Measured properties

- Rb (Im-3m, bcc): unit cell (experimental) a = 5.605 Å
- Na2Mg3Al2Si8O22(OH)2 (glaucophane, I2/m cell setting, 298 K): unit cell (experimental) c = 5.27 Å
- Sr2ZnGe2OS6 (tetragonal): unit cell (experimental) c = 6.198 Å
- La1.85Sr0.15Cu0.99Zn0.01O4 (powder): unit cell (experimental) a = 3.795 Å, c = 13.219 Å
- VSb2 (I4/mcm, CuAl2 type (C16)): unit cell (experimental) a = 6.54 Å, c = 5.62 Å
- Ba(Zn0.5U0.5)O3 ((NH4)3FeF6 type): unit cell (experimental) a = 8.397 Å
- CuBr (zincblende): unit cell (experimental) a = 5.691 Å
- GdSI (P-6): unit cell (experimental) a = 10.737 Å, c = 4.179 Å
- MgRbPO4 (tridymite-like): unit cell (experimental) a = 9.303 Å, b = 5.338 Å, c = 8.829 Å
- NbB (B_f (CrB type)): unit cell (experimental) a = 3.298 Å, b = 8.722 Å, c = 3.164 Å
- Zr(SO4)2(H2O)4 (zircosulfate, orthorhombic, synthetic): unit cell (experimental) a = 25.92 Å, b = 11.62 Å, c = 5.532 Å
- La2O2SO4 (orthorhombic): unit cell (experimental) b = 4.206 Å
- Na7Am6F31 (R-3, Na7Zr6F31 type, rhombohedral, hexagonal axes, along c): unit cell (experimental) c = 9.665 Å
- AuCd (Pm-3m, B2 (CsCl type), 670 K): unit cell (experimental) a = 3.34 Å
- TiO (β (cubic, ordered), 298 K): unit cell (experimental) a = 12.54 Å
- FeSb (P63/mmc, NiAs type, Fe-rich side of the phase field): unit cell (experimental) a = 4.1 Å, c = 5.14 Å
- Al0.8SbV0.2O4 (tetragonal): unit cell (experimental) a = 4.523 Å, c = 2.975 Å
- Nb3Au (Pm-3n, A15, arc-melted, annealed 1 week at 1400 C): unit cell (experimental) a = 5.203 Å
- SrHfO3 (perovskite, cubic or pseudocubic cell): unit cell (experimental) a = 4.08 Å
- B6P (R-3m, boron carbide type, 300 K): unit cell (experimental) a = 5.984 Å, c = 11.85 Å
- ZrCo2 (Fd-3m, C15): unit cell (experimental) a = 6.953 Å
- CaAlSiN3 (orthorhombic): unit cell (experimental) b = 5.663 Å
- Al4(PO4)3(OH)3 (trolleite, monoclinic): unit cell (experimental) a = 18.857 Å
- ZrSiTe (tetragonal): unit cell (experimental) c = 9.496 Å